Reported measurements

Experiments find that KBr (for Tl, 620 to 770 K) has a diffusion prefactor D0 of 50 cm²/s.
Experiment gives Ti (polycrystal, β, second of two listed Arrhenius terms, for Co, 1173 to 1873 K) a diffusion prefactor D0 of 2 cm²/s.
Experiment gives Au0.49Zn0.51 (β′ (ordered), for Zn, 701 to 923 K) a diffusion prefactor D0 of 0.047 cm²/s.
Experiments find that Zr0.86Al0.14 (interdiffusion, for Al, 1373 to 1573 K) has a diffusion prefactor D0 of 0.076 cm²/s.
Experiments find that Si (substitutional mechanism, for B) has a diffusion prefactor D0 of 25 cm²/s.
Experiments find that Si (interstitial Fe, best fit of many reported data, for Fe, 273 to 523 K) has a diffusion prefactor D0 of 0.001 cm²/s.
Experiment gives GaP (component I, for Au, 1323 to 1523 K) a diffusion prefactor D0 of 8 cm²/s.
Experiments find that Sn (I41/amd, white tin, for Ag, along a) has a diffusion prefactor D0 of 0.18 cm²/s.